Experimental results

According to lab measurements, Tl1.60Ba1.80La0.20CuO5.28 (polycrystal, as quenched) has a superconducting temperature of 55 K. According to lab measurements, YBa2Cu4O8 (Cmmm, 124, highest value for this oxide) has a superconducting temperature of 80 K. In the laboratory, AuSn4 (orthorhombic) shows a superconducting temperature of 2.4 K. According to lab measurements, Zr4Sn (Pm-3n, A15) has a superconducting temperature of 0.92 K. According to lab measurements, Mo6S6Br2 (Chevrel phase) has a superconducting temperature of 14 K. In the laboratory, UBe13 (onset, zero field) shows a superconducting temperature of 0.94 K. In the laboratory, Sr4Sc2O6Fe2P2 (42622 type) shows a superconducting temperature of 17 K. In the laboratory, LaBa2Cu3O7 (approximate; oxygen-deficient O7-delta, delta unspecified; transition about 10 K wide; conventionally processed) shows a superconducting temperature of 56 K. According to lab measurements, La2CuO4 (K2NiF4 type, oxygen-loaded by annealing under about 500 bar O2; stoichiometric oxide not superconducting; approximate) has a superconducting temperature of 37 K. According to lab measurements, EuBa2Cu3O7 (transition midpoint) has a superconducting temperature of 95 K. In the laboratory, Ba4Sc3O7.5Fe2As2 (I4/mmm, 32522 type, maximum Tc) shows a superconducting temperature of 11 K. In the laboratory, Y0.8Pr0.2Ba2Cu3O7 (ceramic, orthorhombic, nominal O7) shows a superconducting temperature of 63 K. In the laboratory, Bi (amorphous) shows a superconducting temperature of 6.1 K. According to lab measurements, UBe13 (cubic) has a superconducting temperature of 0.86 K. According to lab measurements, Sr0.9Nd0.1CuO2 (film, infinite-layer, onset, epitaxial film by pulsed-laser deposition) has a superconducting temperature of 28 K. In the laboratory, LuOs2 (Laves) shows a superconducting temperature of 3.5 K.